Reported measurements

Task: give the experimental result for La0.6Sr0.4FeO3 (quenched from 700-1500 C, oxygen-deficient; small canted ferromagnetic component).
Answer: magnetic order antiferromagnetic

Q: What magnetic order has been measured for Cu3Mo2O9?
A: antiferromagnetic.